Experiments find that PbCrO3 (perovskite) has a Néel temperature of 240 K.

Experiment gives GdCo2B2 (I4/mmm, polycrystal, body-centred tetragonal) a Néel temperature of 21 K.